By experiment, one obtains for AgI (γ, for Ag) an activation energy of ionic conduction of 0.26 eV.
By experiment, one obtains for Li10GeP2S12 (tetragonal, for Li) an activation energy of ionic conduction of 0.25 eV.